composition & method & linear thermal expansion coefficient [10⁻⁶/K] \\
\hline
SiC (alpha, 100 K) & experiment & 0.14 \\
ZnS & experiment & 6 \\
YCa4O(BO3)3 (along b, 293 to 473 K) & experiment & 5.18 \\
Fe (alpha (bcc), 293 to 373 K) & experiment & 12.3 \\
Si3N4 (ceramic, commercial dense grade N600) & experiment & 3.3 \\
As2S3 (amorphous, glass, below Tg, 300 to 500 K) & experiment & 23.9 \\
Zn (273 to 373 K) & experiment & 30 \\
Cu (commercially pure) & experiment & 17 \\
Mg2Al4Si5O18 (ceramic, cordierite, beryl type) & experiment & 1.2 \\
CdO (Fm-3m, NaCl type, 300 to 770 K) & experiment & 14 \\
B4C (average) & experiment & 4.5 \\
Al (mean linear coefficient, 273 to 373 K) & experiment & 23.1 \\
Pu (polycrystal, δ' (body-centered tetragonal), high purity, polycrystal average from measured axial coefficients) & experiment & -65.6 \\
Bi2Te3 (along c, 600 K) & experiment & 24 \\
Y3Fe5O12 (polycrystal, 298 K) & experiment & 8.3 \\
W (80 K) & experiment & 1.8 \\
SiC (ceramic, sintered) & experiment & 4.61 \\
Fe2SiO4 (fayalite, Pbnm setting, along a, 293 to 1173 K) & experiment & 9.9 \\
LiTaO3 (R3c, congruent composition, along c, 300 K) & experiment & 4.2 \\
LiF (443 K) & experiment & 39.5 \\
Mo (293 to 373 K) & experiment & 4.8 \\
Ca(PO3)2 (amorphous) & experiment & 11 \\
SiO2 (approximate, silica substrate) & experiment & 0.4 \\
TiC (1273 to 2873 K) & experiment & 8.31 \\
BeAl2O4 (chrysoberyl, along a, 298 K) & experiment & 5.9 \\
Cr2Mo3O12 (monoclinic, along c, 298 to 723 K) & experiment & 13.05 \\
Fe (273 to 373 K) & experiment & 12 \\
La0.18Y1.82O3 (mean from 273 K, 273 to 2000 K) & experiment & 8.9 \\
SiC (ceramic, β) & experiment & 4.3 \\
YBa2Cu3O7 (nominal oxygen content, along a, 298 to 873 K) & experiment & 11 \\
YPO4 (I41/amd, zircon, 298 to 1273 K) & experiment & 5.7 \\
InSb (100 K) & experiment & 2.6 \\